Values from experiment

According to lab measurements, SrTe (Fm-3m, NaCl type, to CsCl type (coordination 6 to 8)) has a transition pressure of 12 GPa. In the laboratory, Ge (I41/amd, beta-tin (Ge-II), to simple tetragonal st12 Ge-III, on decompression, approximate) shows a transition pressure of 7.5 GPa. According to lab measurements, KBr (Fm-3m, NaCl structure) has a transition pressure of 1.74 GPa. In the laboratory, Mg2SiO4 (α (olivine), to β (modified spinel), 1273 K) shows a transition pressure of 12.2 GPa. According to lab measurements, AlN (P63mc, wurtzite, to rocksalt, bulk) has a transition pressure of 22.9 GPa. In the laboratory, ZrSiO4 (zircon, to reidite, on compression, 373 K) shows a transition pressure of 18.7 GPa. In the laboratory, InP (ZnS type, to NaCl or NiAs type, coordination 4 to 6) shows a transition pressure of 11.6 GPa. In the laboratory, BaMoO4 (I41/a, scheelite, to fergusonite structure (I2/a), approximate) shows a transition pressure of 5.8 GPa. In the laboratory, NH4NO3 (III, to II, 338.2 K) shows a transition pressure of 0.08 GPa. In the laboratory, CuCl (F-43m, zincblende, to tetragonal structure) shows a transition pressure of 4.5 GPa. According to lab measurements, PbO (P4/nmm, litharge, to orthorhombic distortion of the tetragonal structure) has a transition pressure of 1 GPa. In the laboratory, Sb2Te3 (C2/m, β, to γ-Sb2Te3 (C2/c)) shows a transition pressure of 15 GPa.